Experimental results

formula, source, refractive index
"Ca2SiO4 (at 589 nm, α', middle principal value)", experimental, 1.7
"CaAl2Si4O12(H2O)2 (at 589 nm, wairakite, middle principal value)", experimental, 1.5
"LiCa2Mn2Si5O14(OH) (at 589 nm, lithiomarsturite, middle principal value)", experimental, 1.7
"Pd (film, at 1100 nm, typical value for PVD metal)", experimental, 3.1